| compound | size of the conduction band offset [meV], lab-measured |
|---|---|
| Al0.53In0.47As (film, strained, direct interface, MOVPE, with InP, Al0.53In0.47As's edge is higher) | 460 |
| ZnSe (type I, with Zn0.77Mn0.23Se) | 90 |
| GaAs (with Ga0.48Al0.52As, 77 K) | 242 |
| In0.69Ga0.31As (film, strained-layer superlattice, with InP) | 315 |
| In0.69Ga0.31As (strained InGaAs on InP, with InP) | 315 |
| Al0.15In0.85P (film, strained superlattice, with InP) | 260 |
| Si0.5Ge0.5 (film, strained superlattice, on Si0.75Ge0.25 buffer, with Si, Si0.5Ge0.5's edge is higher) | 165 |
| In0.52Al0.48As (lattice-matched, type I, approximate, with In0.53Ga0.47As) | 500 |
| GaAs (from envelope-function fit to measured intersubband transitions, Al fraction approximate, with Al0.06Ga0.94As, Al0.06Ga0.94As's edge is higher) | 55.9 |